Take the gap of Mg2Ge to be approximately 0.54 eV. MgSiO3 possesses a gap of 8.8 eV. Another example is LiMgBi, with a gap of around 0.4 eV. MgO is an insulator whose gap is approximately 7.8 eV.